Measured properties

compound, source, monoclinic angle β [°]
Tb2(SO4)3(H2O)8 (monoclinic), measured, 102
"CaAl2O4 (powder, monoclinic)", measured, 90
MnAl2(SO4)4(H2O)22 (apjohnite), measured, 100
"RbCrCl3 (β, monoclinic, 295 K)", measured, 93
Zn2Te3O8 (monoclinic), measured, 100
Na2ZrSi4O11 (vlasovite), measured, 100
Mg(NO3)2(H2O)6 (nitromagnesite), measured, 93
ThC2 (α), measured, 104
Al(NO3)3(H2O)9, measured, 96
BaGa2As2 (200 K), measured, 115
CdV2O6(H2O)4, measured, 112
Na2CrOH(CrO4)2 (powder), measured, 111